With an energy gap of approximately 3.85 eV, nickelous oxide is a wide-gap material. LaNiBN is a metal ($E_g$ = 0 eV).